Mg2Ga (hexagonal, close to Fe2P type) by measurement -> unit cell a = 7.861 Å, c = 6.958 Å
ThSi (FeB type) by measurement -> unit cell a = 7.88 Å, b = 4.148 Å, c = 5.896 Å
LiLuO2 (I41/amd, powder, tetragonal) by measurement -> unit cell a = 4.37 Å, c = 9.9 Å
Nd3Co13B2 (P6/mmm, 298 K) by measurement -> unit cell a = 5.088 Å
NpB6 (Pm-3m, CaB6 type) by measurement -> unit cell a = 4.113 Å
Mn (I4/mmm, γ (A6 tetragonal), face-centred tetragonal cell, 298 K) by measurement -> unit cell a = 3.782 Å, c = 3.533 Å
Fe1.9Ga1.1O4 (Fd-3m, spinel) by measurement -> unit cell a = 8.377 Å
PdGe (MnP type) by measurement -> unit cell a = 6.259 Å, b = 5.782 Å, c = 3.481 Å
NbSe2 (P63/mmc, 2Ha-NbS2 type, 298 K) by measurement -> unit cell a = 3.445 Å, c = 12.544 Å
W2B5 (P63/mmc) by measurement -> unit cell a = 2.983 Å, c = 13.88 Å
Rb2Ga4(HPO4)(PO4)4(H2O)0.5 (monoclinic) by measurement -> unit cell a = 5.061 Å, b = 21.643 Å, c = 8.207 Å
Mn2CoAl (F-43m, inverse Heusler, arc-melted) by measurement -> unit cell a = 5.839 Å
CePt0.95Ga3.05 (CePt0.95Ga3.05 type) by measurement -> unit cell a = 6.1 Å, b = 6.113 Å, c = 10.512 Å
Ag4P2O7 (hexagonal) by measurement -> unit cell a = 9.538 Å, c = 40.83 Å
NbSe2Cl2 (NbS2I2 type, triclinic) by measurement -> unit cell a = 6.538 Å, b = 7.261 Å, c = 6.35 Å
GaAs (film, low-temperature MBE, 0.23% As antisites) by measurement -> unit cell a = 5.655 Å